Values from experiment

composition	Young's modulus (experimental) [GPa]
Ni (polycrystal, magnetically biased, constant field H)	200
C (amorphous, vitreous (glassy) carbon, heat-treated to 3000 C, density 1.42 g/cm3 with closed nanopores, 298 K)	35
Pd77.5Cu6Si16.5 (amorphous, as quenched)	88
Ta	196
Tb	57.1
W (polycrystal, indentation modulus, unimplanted, 200-300 nm depth)	394
B4C (reinforcement particles)	448
SiC (CVD, 297 K)	420
Er (polycrystal, 300 K)	70.5
SiC (1373 K)	367
Al2O3 (ceramic, sintered, 99.8% pure, density 3.82 g/cm3)	345
Mo (bcc, derived from single-crystal elastic constants, along [100])	380
Ni (99.9% Ni, at constant magnetic field)	210
Ta (350.7 K)	188.23
Nb0.396Ti0.604 (300 K)	93.16
BaTiO3 (ceramic)	106